composition	Abbe number (experimental)
KBr	33.6
BaF2	81.7
SiO2 (amorphous, fused silica)	67.7
C (Fd-3m, diamond)	56.7
NaF (Fm-3m, rocksalt)	88.277
GaAs (infrared Abbe number (n4-1)/(n4-n10), from indices at 4 and 10 um, not visible)	80.1
MgF2 (tetragonal)	106
LiF (cubic)	99